CdCl2 (R-3m, CdCl2 type, for Cd-Cl) | lab-measured | bond length 2.7 Å
Zr (Im-3m, β (bcc), at the α-β transition, for Zr-Zr, 1138 K) | lab-measured | bond length 3.1 Å
Al2MnO4 (Fd-3m, spinel, for Al-O) | lab-measured | bond length 1.9 Å
KFe(SO4)2(H2O) (krausite, mean of 10 K-O, for K-O) | lab-measured | bond length 2.9 Å
XeF6 (cubic, axial F of XeF5+, in tetramers, for Xe-F) | lab-measured | bond length 1.8 Å
CdS (not zinc blende structure, for Cd-S) | lab-measured | bond length 2.5 Å
UAl4 (oI20, for Al-Al) | lab-measured | bond length 2.6 Å
BaBiO3 (C2/m, type 1 polymorph, monoclinic I2/m, Bi2-O2 bond, for Bi-O, 298 K) | lab-measured | bond length 2.1 Å
Os (hexagonal, to closest atom out of basal plane, for Os-Os) | lab-measured | bond length 2.7 Å
CuHg2Ti (F-43m, ordered NaTl-type variant, for Hg-Ti) | lab-measured | bond length 2.7 Å
Cs (for Cs-Cs) | lab-measured | bond length 5.3 Å
Ba1.14Mo8O16 (triclinic, Mo(2)-O(2), regular clusters, for Mo-O) | lab-measured | bond length 2.1 Å
Ba(HSO4)2(H2SO4)3 (mean S-OH (protonated O) in H2SO4 groups, for S-O) | lab-measured | bond length 1.5 Å
Fe0.5Ni0.5As2 (for As-As, 298 K) | lab-measured | bond length 2.5 Å
FeS (distorted NiAs, mean octahedral M-X distance, for Fe-S, 293 K) | lab-measured | bond length 2.5 Å
NaFeF3 (Cmcm, post-perovskite (CaIrO3 type), average over octahedron, for Fe-F) | lab-measured | bond length 2.1 Å
(NH4)2HPO4 (average P-O bond length, for P-O) | lab-measured | bond length 1.5 Å
NaSb (for Na-Sb) | lab-measured | bond length 3.3 Å
Co2SiO4 (Pnma, olivine, mean over the M2 octahedron, for Co-O) | lab-measured | bond length 2.1 Å
TeO2 (Pbca, tellurite, shortest of four, for Te-O) | lab-measured | bond length 1.9 Å
Ba3BiO3Cl3 (Pnma, for Bi-O) | lab-measured | bond length 2 Å
FeAsS (arsenopyrite, for As-Fe) | lab-measured | bond length 2.4 Å
NbCl5 (equatorial chlorines of Nb2Cl10 dimer, for Nb-Cl) | lab-measured | bond length 2.2 Å
(NH4)2(H3O)0.17Pt(CN)4Cl0.42(H2O)2.83 (P4mm, longer of two intrachain distances, for Pt-Pt, 298 K) | lab-measured | bond length 2.9 Å